Experimental results

| composition | band gap [eV], experimental |
|---|---|
| ZnS (286 K) | 3.65 |
| BiOBr | 2.64 |
| CdSnAs2 (I-42d, chalcopyrite, 298 K) | 0.26 |
| AlN (P63mc, wurtzite, approximate value) | 6.2 |
| Ag0.18Cu0.82InSe2 (film, solar cell absorber, average in depletion region, external quantum efficiency) | 1.0 |
| Si (indirect, n-type, 298 K) | 1.12 |
| Mg2Si (indirect) | 0.6 |
| ZnTe (direct, near 0 K, 0 K) | 2.39 |
| K1.46Sn3.09Bi7.45Se15 (approximate) | 0.39 |
| AlN (P63mc, wurtzite) | 5.8 |
| CuCl (direct) | 3.4 |
| Cu2S (possibly direct) | 1.2 |
| Zn3(PS4)2 (cubic) | 3.3 |
| PbS (direct, 77 K) | 0.31 |
| CdTe (F-43m, zincblende) | 1.61 |
| KI (film, absorption shoulder assigned to onset of band-to-band transitions, optical absorption) | 6.2 |
| GaN (P63mc, wurtzite, 10 K) | 3.5 |
| GaAs (direct, extrapolated to 0 K, electrical, 0 K) | 1.52 |
| ZnS (P63mc, wurtzite, direct, 298 K) | 3.8 |
| Na2In2SiS6 (monoclinic) | 3.27 |
| CuFeS2 | 0.5 |
| Ga0.77Al0.23As (300 K) | 1.76 |
| TiOCl (Pmmn, bulk) | 1.8 |
| AlP (F-43m, sphalerite, 298 K) | 2.5 |